composition	unit cell (measured)
CoGa1.5Al0.5O4 (Fd-3m, spinel, quenched from 1073 K)	a = 8.258 Å
YbB6 (cubic)	a = 4.146 Å
LiAlSi2O6 (spodumene (clinopyroxene))	a = 9.461 Å, b = 8.395 Å, c = 5.218 Å
CdS (F-43m, film, cubic (zincblende), chemical bath deposited on glass, annealed in H2+N2 at 250 C)	a = 5.792 Å